[measured] AgBr (for Ag): Frenkel pair formation energy = 29.4 kcal/mol
[measured] CaF2 (for F): Frenkel pair formation energy = 59 kcal/mol
[measured] SrF2: Frenkel pair formation energy = 53 kcal/mol